| formula | unit cell, measured |
|---|---|
| SiO2 (β-quartz, high-temperature phase, stable above 573 C) | a = 5.02 Å, c = 5.48 Å |
| Pb3Tm(PO4)3 (I-43d, powder, eulytite) | a = 10.306 Å |
| PbBi2S4 (galenobismutite) | a = 11.79 Å, b = 14.59 Å, c = 4.1 Å |
| Mo2B5 (R-3m, Mo2B5 type, rhombohedral) | a = 3.011 Å, c = 20.93 Å |
| La2Si2O7 (powder, type G (pseudo-orthorhombic, P21/n)) | a = 5.409 Å, b = 8.794 Å, c = 13.201 Å |
| ZnIn2Te4 (I-4, defect chalcopyrite, 298 K) | a = 6.11 Å, c = 12.2 Å |
| InI (TlI type, Amma setting) | a = 4.91 Å, b = 4.75 Å, c = 12.76 Å |
| Co3(AsO4)2(H2O)8 (erythrite) | a = 10.26 Å, b = 13.37 Å, c = 4.74 Å |
| CoTe2 (orthorhombic) | a = 5.312 Å, b = 6.311 Å, c = 3.89 Å |
| Tl (Im-3m, A2, phase stable above 230 C) | a = 3.87 Å |
| Pb2Gd8(SiO4)6O2 (P63/m, apatite) | a = 9.54 Å, c = 6.95 Å |
| W3V5O20 (powder, monoclinic, R-Nb2O5 type) | a = 24.413 Å, b = 7.446 Å, c = 3.95 Å |
| Na3InF6 (cryolite type) | a = 5.643 Å, b = 5.844 Å, c = 8.19 Å |
| TiSi2 (TiSi2 type, orthorhombic) | a = 8.236 Å, b = 4.773 Å, c = 8.523 Å |
| CoSb (NiAs type) | a = 3.874 Å, c = 5.198 Å |
| PuAsSe (P4/nmm, ZrSiS type) | a = 4.002 Å, c = 8.686 Å |